The band gap is 2.2 eV for KSmGeSe4 and 3.4 eV for germanium disulphide.